Measured properties

compound & method & refractive index \\
\hline
KAlSi3O8 (at 589 nm, sanidine (monoclinic, disordered), greatest principal value) & experiment & 1.527 \\
Mg(BO2)2(H2O)3 (pinnoite) & experiment & 1.6 \\
Fe2O3 (at 589 nm, hematite, least principal value) & experiment & 2.94 \\
PbMoO4 (at 670.8 nm, wulfenite, along c, 298 K) & experiment & 2.304 \\
Ca2P2O7 (at 589 nm, α, greatest principal value) & experiment & 1.605 \\
Na0.408Ca0.592Al1.592Si2.408O8 (at 589 nm, low plagioclase (labradorite), greatest principal value) & experiment & 1.5662 \\
NaMg2CrSi3O10 (P-1, at 589 nm, krinovite, middle principal value) & experiment & 1.725 \\
Si3N4 & experiment & 2.02 \\
Zn5(OH)6(CO3)2 (at 589 nm, hydrozincite, middle principal value) & experiment & 1.736 \\
SiO2 (at 589 nm, low-temperature cristobalite (tetragonal), along c) & experiment & 1.484 \\
PbCl2 (at 589 nm, cotunnite, greatest principal value) & experiment & 2.26 \\
CaCO3 (R-3c, at 687 nm, calcite, in the basal plane) & experiment & 1.65 \\
TlCr(SO4)2(H2O)12 (at 486.1 nm, alum) & experiment & 1.5308 \\
KAlSi3O8 (at 589 nm, microcline, single value for birefringent crystal) & experiment & 1.53 \\
YVO4 (at 808 nm, tetragonal, Nd-doped laser crystal, in the basal plane) & experiment & 1.9721 \\
Na3AlF6 (film, cryolite, indicative value, depends on deposition) & experiment & 1.35 \\
GaP (F-43m, zincblende, 300 K) & experiment & 3.3 \\
Al2SiO5 (at 589 nm, kyanite, least principal value) & experiment & 1.716 \\
BaMnF4 (at 589.3 nm, along b) & experiment & 1.48 \\
MgSO4(H2O)6 (at 589 nm, middle principal value) & experiment & 1.453 \\
NaCaB5O8(OH)2(H2O)3 (P21/c, at 589 nm, tuzlaite, middle principal value) & experiment & 1.544 \\
CsI (at 5000 nm) & experiment & 1.7428 \\
NaCa3(UO2)(CO3)3(SO4)F(H2O)10 (at 589 nm, schroeckingerite, greatest principal value) & experiment & 1.544 \\
CoSO4(H2O)6 (at 589 nm, least principal value) & experiment & 1.46 \\